As measured, La0.7Ca0.3MnO3 (powder, orthorhombic perovskite) is found to have a unit cell of a = 5.46 Å, b = 7.71 Å, c = 5.47 Å.
As measured, U2N2Se (P-3m1, hexagonal La2O3 type) is found to have a unit cell of a = 3.86 Å, c = 6.86 Å.
As measured, Li2SO4 (cubic (fcc), 848 K) is found to have a unit cell of a = 7.07 Å.
As measured, (Yb0.95Ca0.05)Ba2Cu4O8 (124) is found to have a unit cell of a = 3.82 Å, b = 3.85 Å, c = 27.18 Å.
Ca3Cr2(SiO4)3 (Ia-3d, garnet) was studied experimentally, and its unit cell equals a = 12.02 Å.
As measured, Tl4O3 (monoclinic) is found to have a unit cell of a = 10.89 Å.
As measured, Nb0.533Zr0.396Ta0.071 (bcc, as cast) is found to have a unit cell of a = 3.38 Å.
Na2Fe5Si8O22(OH)2 (riebeckite, 298 K) was studied experimentally, and its unit cell equals a = 9.77 Å, b = 18.05 Å, c = 5.34 Å.
As measured, YBa2Cu2.95Ni0.05O6.93 (ceramic, annealed 800 C in N2, then reoxygenated) is found to have a unit cell of a = 3.82 Å, b = 3.89 Å, c = 11.69 Å.
DyFeO3 (orthorhombic) was studied experimentally, and its unit cell equals a = 5.3 Å, b = 5.6 Å, c = 7.62 Å.
As measured, CoSbS (marcasite type, ordered, mineral costibite, 298 K) is found to have a unit cell of c = 3.6 Å.
PbO1.516 (β' pseudocubic defect-fluorite, pseudocubic cell) was studied experimentally, and its unit cell equals a = 5.46 Å.